compound	superconducting temperature (experimental) [K]
Zr3Rh (amorphous)	4.4